According to lab measurements, Cr2O3 has a Knoop hardness of 2955 kgf/mm².
In the laboratory, CaF2 (fluorite) shows a Knoop hardness of 150 kgf/mm².
In the laboratory, ZrB2 (120 g load) shows a Knoop hardness of 1500 kgf/mm².
According to lab measurements, BN (cubic, typical value for cutting-tool material, 298 K) has a Knoop hardness of 5000 kgf/mm².
In the laboratory, YbB66 (polycrystal, 100 g load) shows a Knoop hardness of 2410 kgf/mm².
In the laboratory, KBr (200 g load) shows a Knoop hardness of 7 kgf/mm².
In the laboratory, SrAl2Si2O8 (ceramic, monoclinic celsian, 300 g load, 10 s dwell) shows a Knoop hardness of 466 kgf/mm².
According to lab measurements, ZnS (ceramic, hot pressed) has a Knoop hardness of 250 kgf/mm².
According to lab measurements, SiC (load 0.1 kgf) has a Knoop hardness of 2580 kgf/mm².
In the laboratory, Al2O3 shows a Knoop hardness of 1370 kgf/mm².
According to lab measurements, Al2O3 (R-3c, corundum, 50 g load) has a Knoop hardness of 1655 kgf/mm².
In the laboratory, TiB2 (120 g load) shows a Knoop hardness of 3400 kgf/mm².
In the laboratory, Al2SiO4F2 (topaz, 100 g load) shows a Knoop hardness of 1250 kgf/mm².
In the laboratory, ZrC (ceramic, 100 g load, 298 K) shows a Knoop hardness of 2850 kgf/mm².
According to lab measurements, ZrSiO4 has a Knoop hardness of 1000 kgf/mm².
In the laboratory, B4C shows a Knoop hardness of 2600 kgf/mm².
In the laboratory, Cr (Im-3m, (001) face, bcc, along [100]) shows a Knoop hardness of 139 kgf/mm².
In the laboratory, SiC (ceramic, 2 kg load, hot pressed) shows a Knoop hardness of 1905 kgf/mm².
According to lab measurements, ZrC (Fm-3m, NaCl type (B1)) has a Knoop hardness of 2138 kgf/mm².
In the laboratory, GaAs (300 K) shows a Knoop hardness of 600 kgf/mm².
According to lab measurements, Zn (hcp) has a Knoop hardness of 56 kgf/mm².
In the laboratory, (ZnS)0.949(CuInS2)0.051 (F-43m, zincblende) shows a Knoop hardness of 211 kgf/mm².
According to lab measurements, Al2O3 (R-3c, corundum, melt grown, indenter axis perpendicular to c, before thermal treatment, in the basal plane) has a Knoop hardness of 2720 kgf/mm².
In the laboratory, CdSe (hexagonal, point group 6mm, 20 g load) shows a Knoop hardness of 71 kgf/mm².